Reported measurements

Q: What static permittivity has been measured for SiO2 (quartz, at 50 Hz to 5 MHz, along c)?
A: 4.6.

Q: What static permittivity has been measured for SiO2 (quartz, at 35 GHz)?
A: 4.43.

Task: give the experimental result for ZnO (300 K).
Answer: static permittivity 8.1

Task: give the experimental result for PbZr0.52Ti0.48O3 (ceramic, doped 1.0 mol% Nb, sintered density 7.80 g/cm3).
Answer: static permittivity 1610

Task: give the experimental result for CdSe (hexagonal (6mm), unclamped, along c).
Answer: static permittivity 10.65

Q: What static permittivity has been measured for Ba3ZnNb0.125Sb1.875O9 (ceramic, at 7.6 GHz)?
A: 12.5.

Task: give the experimental result for ZnS (along a).
Answer: static permittivity 8.37

Q: What static permittivity has been measured for Si3N4 (ceramic, technical insulator ceramic, not fully dense, 300 K)?
A: 6.1.

Task: give the experimental result for BaTi4O9 (ceramic, microwave frequency, sintered 1300 C in O2).
Answer: static permittivity 37

Q: What static permittivity has been measured for Al6Si2O13 (mullite, at 1 MHz, 298 K)?
A: 6.6.

Task: give the experimental result for Mg2SiO4 (Pnma, olivine).
Answer: static permittivity 6

Task: give the experimental result for YbBa2ZrO5.5 (Fm-3m, at 1 MHz).
Answer: static permittivity 33

Q: What static permittivity has been measured for MgO (at 10-1000 GHz, 300 K)?
A: 9.87.

Task: give the experimental result for PbMn0.02Nb0.04Zr0.4512Ti0.4888O3 (film, constant strain, single-crystal film on MgO, along c).
Answer: static permittivity 100

Q: What static permittivity has been measured for Ga2O3 (C2/m, β, semi-insulating, 20 kHz to 1 MHz, along perpendicular to (001), 298 K)?
A: 12.4.

Q: What static permittivity has been measured for (PbFe0.5Nb0.5O3)0.53(PbFe0.6667W0.3333O3)0.30(PbMg0.3333Nb0.6667O3)0.17(PbTiO3)0.07 (ceramic, perovskite, with 0.2 wt% Mn oxide, 298 K)?
A: 11950.